Reported measurements

[measured] Ba8Cu6Ge40 (clathrate, calorimetric): Debye temperature = 306 K
[measured] MnCl2 (from heat capacity using layer-lattice formula, calorimetric): Debye temperature = 324 K
[measured] Cu (fit of Debye model to heat capacity, calorimetric): Debye temperature = 315 K
[measured] Ti (elastic): Debye temperature = 373 K
[measured] Sr (at T about half the Debye temperature, calorimetric): Debye temperature = 170 K
[measured] TiB2: Debye temperature = 1024 K
[measured] Nb0.4Mo0.6 (bcc): Debye temperature = 429 K
[measured] Cd (low-temperature value): Debye temperature = 209 K
[measured] MgO: Debye temperature = 941 K
[measured] Zr0.84Hf0.16Zn2 (Fd-3m, cubic Laves, MgCu2 type, calorimetric): Debye temperature = 323 K
[measured] La (from low-temperature heat capacity, calorimetric): Debye temperature = 142 K
[measured] Cu (from specific heat between half and 1.5 times theta, calorimetric): Debye temperature = 310 K
[measured] PbF2 (Fm-3m, CaF2 type, elastic): Debye temperature = 219 K
[measured] HgSe (F-43m, sphalerite): Debye temperature = 151 K
[measured] NbN0.91C0.075 (NbN with 45.8 at.% N and 3.8 at.% C): Debye temperature = 309 K
[measured] Ag (bulk sample, X-ray Debye temperature, diffraction): Debye temperature = 212 K